- GdB6 (200 K): elastic constant C12 (experimental) 51 GPa
- BaF2 (adiabatic, 298 K): elastic constant C12 (experimental) 38.5 GPa
- Fe2SiO4 (fayalite, 360 K): elastic constant C12 (experimental) 94.4 GPa
- MgSO4(H2O)7 (orthorhombic, 298 K): elastic constant C12 (experimental) 17.4 GPa
- V (Im-3m, bcc): elastic constant C12 (experimental) 119.36 GPa
- PbTe (302 K): elastic constant C12 (experimental) 7.68 GPa
- PbMoO4 (tetragonal 4/m): elastic constant C12 (experimental) 68.3 GPa
- Zr: elastic constant C12 (experimental) 74 GPa
- ZnS (F-43m, zincblende): elastic constant C12 (experimental) 64.4 GPa
- InAs (F-43m, cubic ZnS structure): elastic constant C12 (experimental) 45.3 GPa
- ZnSe (average of literature data): elastic constant C12 (experimental) 53.1 GPa
- (ZrO2)0.8891(Y2O3)0.1109 (cubic, 973 K): elastic constant C12 (experimental) 86.8 GPa
- K (298 K): elastic constant C12 (experimental) 3.18 GPa
- (ZrO2)0.8212(Y2O3)0.1788 (cubic, 473 K): elastic constant C12 (experimental) 108.9 GPa
- RbI (cubic, 300 K): elastic constant C12 (experimental) 3.77 GPa
- SiC (P63mc, 6H, 300 K): elastic constant C12 (experimental) 92 GPa
- KF (Fm-3m, rocksalt): elastic constant C12 (experimental) 15 GPa
- GaAs (F-43m, zinc blende, 300 K): elastic constant C12 (experimental) 53.8 GPa
- NaCl (Fm-3m, NaCl structure, adiabatic, 298 K): elastic constant C12 (experimental) 12.9 GPa
- B (R-3m, β-B): elastic constant C12 (experimental) 241 GPa
- ZrC (298 K): elastic constant C12 (experimental) 98.7 GPa
- Mg1.82Fe0.18SiO4 (Fd-3m, ringwoodite, anhydrous): elastic constant C12 (experimental) 118 GPa
- Ag: elastic constant C12 (experimental) 97.3 GPa
- CoSi2 (film, 660 Å film on Si(100), fitted, 298 K): elastic constant C12 (experimental) 138 GPa